Experiment gives Ni (800 K) a linear thermal expansion coefficient of 16.8 10⁻⁶/K.
Experiment gives Mg (P63/mmc, hcp, mean over range, 293 to 573 K) a linear thermal expansion coefficient of 28.3 10⁻⁶/K.
Experiments find that Zr (P63/mmc, α, hcp (A3), Hf content below 0.01%, along c, 673 K) has a linear thermal expansion coefficient of 11.72 10⁻⁶/K.
Experiments find that ReO3 has a linear thermal expansion coefficient of 2.3 10⁻⁶/K.
Experiment gives BaTh(VO4)2 (monoclinic, along b, 298 K) a linear thermal expansion coefficient of 4.4 10⁻⁶/K.
Experiments find that KCl (300 K) has a linear thermal expansion coefficient of 36.4 10⁻⁶/K.
Experiment gives GaAs (smoothed curve through literature data, 1000 K) a linear thermal expansion coefficient of 7.19 10⁻⁶/K.
Experiment gives Al2O3 (ceramic, cutting-tool grade) a linear thermal expansion coefficient of 7 10⁻⁶/K.